Q: What unit cell has been measured for Cs1.38(H3O)0.35K0.29(UO2)1.99(V2O8)(H2O)1.07 (margaritasite, natural type material)?
A: a = 10.514 Å, b = 8.425 Å, c = 7.254 Å.

Task: give the experimental result for Ru (P63/mmc, hcp).
Answer: unit cell a = 2.701 Å, c = 4.275 Å

Q: What unit cell has been measured for BaCa(CO3)2 (barytocalcite)?
A: a = 8.15 Å, b = 5.22 Å, c = 6.58 Å.

Task: give the experimental result for Ir2Ge3Te3 (cubic cell).
Answer: unit cell a = 8.963 Å

Task: give the experimental result for Rb2SnCl6 (Fm-3m, K2PtCl6 type).
Answer: unit cell a = 10.096 Å

Q: What unit cell has been measured for FeP (oP8)?
A: a = 5.79 Å.

Task: give the experimental result for IrSn (P63/mmc, NiAs type).
Answer: unit cell a = 3.98 Å, c = 5.56 Å

Q: What unit cell has been measured for K8Al8Si40O96(H2O)24 (mordenite)?
A: a = 18.167 Å, b = 20.611 Å, c = 7.529 Å.

Task: give the experimental result for Sr3GaAs3 (orthorhombic, 200 K).
Answer: unit cell a = 12.757 Å, b = 19.268 Å, c = 6.503 Å

Q: What unit cell has been measured for Lu2(OH)4SO4 (powder)?
A: a = 13.841 Å, b = 3.526 Å, c = 6.25 Å.

Task: give the experimental result for Cs0.92K0.08NaFe9(PO4)6F2 (A2/m setting).
Answer: unit cell a = 8.688 Å, b = 10.645 Å, c = 12.371 Å

Task: give the experimental result for Na2B4O6(OH)2.
Answer: unit cell a = 8.54 Å, b = 10.263 Å, c = 14.547 Å

Q: What unit cell has been measured for Co (Fm-3m, fcc)?
A: a = 3.561 Å.

Task: give the experimental result for CaNaBeSi2O6F (leucophanite).
Answer: unit cell a = 7.401 Å, b = 7.42 Å, c = 9.939 Å

Q: What unit cell has been measured for C18AlBr3 (stage 2 graphite intercalation compound, c-axis identity period (layer repeat))?
A: c = 13.4 Å.

Q: What unit cell has been measured for SiC (R3m, 15R)?
A: a = 3.08 Å, c = 37.82 Å.